## WSe2 (monolayer, 3d5/2, on sapphire, for Se)
Measured results
core-level binding energy: 55 eV

## V2O5 (3s, for V)
Measured results
core-level binding energy: 70 eV

## HfO2 (5s, for Hf)
Measured results
core-level binding energy: 63 eV

## CdS (powder, hexagonal, 2p1/2, for S)
Measured results
core-level binding energy: 162.4 eV

## Ga (3d5/2, for Ga)
Measured results
core-level binding energy: 19 eV

## SiO2 (amorphous, film, 2p, P-implanted oxide, annealed in O2 at 1100 C, for P)
Measured results
core-level binding energy: 134 eV

## CsCl (4d3/2, for Cs)
Measured results
core-level binding energy: 77 eV

## KI (3p, charging-corrected, relative to vacuum, for K)
Measured results
core-level binding energy: 21.7 eV

## Ca2GaTaO6 (powder, 2p1/2, 0.03 Sm3+ doped, C 1s at 284.6 eV, for Ca)
Measured results
core-level binding energy: 350.76 eV

## La0.8Sr0.2MnO3 (powder, rhombohedral perovskite, O 1s, lattice O2- peak, C 1s at 284.8 eV, for O)
Measured results
core-level binding energy: 529.19 eV

## Mg7Si8O22(OH)2 (anthophyllite, 2p, for Si)
Measured results
core-level binding energy: 103.45 eV

## In(OH)3 (3d5/2, for In)
Measured results
core-level binding energy: 444.6 eV

## ZrO2 (monoclinic, 3d3/2, for Zr)
Measured results
core-level binding energy: 184.6 eV

## As (3d5/2, for As)
Measured results
core-level binding energy: 41.6 eV

## Ag2O (3d5/2, for Ag)
Measured results
core-level binding energy: 367.9 eV

## Zr (3s (M1), relative to Fermi level, for Zr)
Measured results
core-level binding energy: 431 eV

## Pr (3d5/2, for Pr)
Measured results
core-level binding energy: 931 eV

## BN (1s, C 1s at 284.6 eV, for N)
Measured results
core-level binding energy: 398.2 eV

## Mn2Bi2Te5 (3d3/2, for Te)
Measured results
core-level binding energy: 582.7 eV

## Ta2O5 (amorphous, film, Ta 4f7/2, dual ion beam sputtered, for Ta)
Measured results
core-level binding energy: 26.26 eV

## HfH1.6 (5p3/2, for Hf)
Measured results
core-level binding energy: 30.3 eV

## Zn0.9Co0.1O (film, Zn 2p1/2, nominal composition, sputtered at 60 W, C 1s at 285 eV, for Zn)
Measured results
core-level binding energy: 1045.3 eV

## Tl (4f5/2, for Tl)
Measured results
core-level binding energy: 123 eV

## SiC (P63mc, film, 9.2e+18 carriers per cm³, 6H, C 1s, at interface under thin Au film, n-type, referenced to Au 4f7/2 at 84.0 eV, for C)
Measured results
core-level binding energy: 283.06 eV

## Cd (3d5/2, for Cd)
Measured results
core-level binding energy: 404.7 eV

## Zn (3p3/2, relative to vacuum level (work function added), for Zn)
Measured results
core-level binding energy: 93 eV

## Re (4d3/2, for Re)
Measured results
core-level binding energy: 273.7 eV

## BN (powder, hexagonal, 1s, bulk powder before exfoliation, for N)
Measured results
core-level binding energy: 397.8 eV

## YPtAl (Pnma, TiNiSi type, Pt 4f7/2, for Pt)
Measured results
core-level binding energy: 70.4 eV

## YH1.73 (4p3/2, for Y)
Measured results
core-level binding energy: 24.2 eV

## Lu (5s, for Lu)
Measured results
core-level binding energy: 57 eV

## U (6s, for U)
Measured results
core-level binding energy: 45 eV